formula	linear thermal expansion coefficient (measured) [10⁻⁶/K]
GeO2 (P42/mnm, rutile, in the basal plane, 923 K)	11.6
TaB2 (along a, 1000 to 2300 K)	7.82
Zn (cph)	33
ZrScW2PO12 (Pbcn, polycrystal, orthorhombic, mean over axes, from lattice parameters, 303 to 873 K)	-1.75
SiO2 (low quartz, along c, 273 to 683 K)	10.5
Al2O3 (polycrystal, 100 to 273 K)	2.91
Cu (electrolytic (ETP) copper, typical value, 298 K)	16.5
HgS (F-43m, metacinnabar (β), 484 to 621 K)	4.3
Cr0.9393Fe0.0553Mn0.0054 (bcc, antiferromagnetic Invar region, approximate, 233 to 313 K)	1
RbI (298 K)	43.1
Fe (thermocouple wire, technically pure, 293 to 873 K)	14.6
LaBa0.5Sr0.5Co2O5 (ceramic, A-site ordered double perovskite, tetragonal, oxygen content 5+delta, 303 to 623 K)	18.5
Al2O3 (ceramic, 99.9% Al2O3, 298 to 473 K)	6.5
ZrO2 (ceramic, stabilised)	7.5
U (P42/mnm, β, within 667-775 C stability range, in the basal plane)	23.6
Nb2C (along c)	8.7
SiO2 (amorphous, fused quartz)	0.56
Cr (film, electrodeposited from chromic acid, 293 to 673 K)	8.4
Al6Si2O13 (ceramic, mullite, average of a, b and c axes, 1073 to 1573 K)	6.3
SiC (amorphous, film)	4
LiN2H5SO4 (β, orthorhombic, along c, 298 K)	43
C (diamond, 273 to 351 K)	1.19
P (white (α-P4))	124.5
YSi2 (approximate, 1173 K)	9.8